Experimental results

[experimental] Zn (at 1000 nm): reflectance = 53.3 %
[experimental] Pd3Ag2S (P4332, at 470 nm, coldwellite): reflectance = 41.9 %
[experimental] Ni (at 124 nm): reflectance = 16.6 %
[experimental] Nb (at 1500 nm, polished, rms roughness 0.19 um, 298 K): reflectance = 84.3 %
[experimental] Pb4(CO3)Cl6(H2O) (at 650 nm, barstowite, polished section, lower of two anisotropic values): reflectance = 12.4 %
[experimental] PdBiTe (P213, at 400 nm, michenerite): reflectance = 55.4 %
[experimental] Rh (film, at 400 nm): reflectance = 77.6 %
[experimental] Mo (at 10600 nm): reflectance = 94.5 %